Values from experiment

MgO (isothermal, equation-of-state fit, 300 K) | experimental | pressure derivative of the bulk modulus 4
Mg2SiO4 (wadsleyite (β)) | experimental | pressure derivative of the bulk modulus 4.8
SiO2 (quartz) | experimental | pressure derivative of the bulk modulus 5.1
NaCl (298 K) | experimental | pressure derivative of the bulk modulus 4.9
Sn (6-coordinated) | experimental | pressure derivative of the bulk modulus 4.9
MgSiO3 (ilmenite) | experimental | pressure derivative of the bulk modulus 5.6
In | experimental | pressure derivative of the bulk modulus 5.5
KI | experimental | pressure derivative of the bulk modulus 5.4
LiF (isothermal) | experimental | pressure derivative of the bulk modulus 3.5
MgO (isothermal) | experimental | pressure derivative of the bulk modulus 4.6
RbCl (Fm-3m, NaCl structure, isothermal, dB_T/dP, 298 K) | experimental | pressure derivative of the bulk modulus 5.6
SiO2 (crystalline polymorph not identified) | experimental | pressure derivative of the bulk modulus 5.1
ZnFe2O4 (Fd-3m, franklinite, isothermal, third-order Birch-Murnaghan) | experimental | pressure derivative of the bulk modulus 4.6
RbI (220 K) | experimental | pressure derivative of the bulk modulus 5.2
ThN | experimental | pressure derivative of the bulk modulus 4
KCl (298 K) | experimental | pressure derivative of the bulk modulus 5.4